Q: What solid solubility has been measured for Ge (maximum, for Sn)?
A: 5e+20 per cm³.

Task: give the experimental result for InAs (Zn and S co-doped, Zn/S = 1:3, for Zn + S, 973 K).
Answer: solid solubility 3.2e+20 per cm³

Q: What solid solubility has been measured for Si (maximum, for B)?
A: 4e+20 per cm³.

Q: What solid solubility has been measured for SiC (film, (000-1) face, epitaxial growth on (000-1) face, for Ga, 2073 K)?
A: 2.8e+18 per cm³.

Task: give the experimental result for Si (at the melting temperature, approximate, for O).
Answer: solid solubility 2e+18 per cm³

Q: What solid solubility has been measured for Si (maximum, for Ni)?
A: 8e+17 per cm³.

Task: give the experimental result for Ge (maximum, for Pb, 1143 K).
Answer: solid solubility 6e+17 per cm³

Task: give the experimental result for Si (maximum, for O, 1693 K).
Answer: solid solubility 3e+18 per cm³

Q: What solid solubility has been measured for SiC (for Be, 2073 K)?
A: 7e+17 per cm³.

Q: What solid solubility has been measured for Si (for B, 1173 K)?
A: 4.5e+19 per cm³.

Task: give the experimental result for SiC (solubility limit, for Sc).
Answer: solid solubility 3.2e+17 per cm³

Q: What solid solubility has been measured for Si (maximum, for Sb)?
A: 6.7e+19 per cm³.

Task: give the experimental result for C (film, diamond, maximum, approximate, in (111) homoepitaxial layers, for P).
Answer: solid solubility 3e+19 per cm³